Measured properties

Task: give the experimental result for Al2O3 (film, at 556 nm, ALD film grown at 300 C).
Answer: refractive index 1.61